TiO2 (P42/mnm, rutile, Eu LO mode, 4 K) by measurement -> highest zone-centre phonon 25.24 THz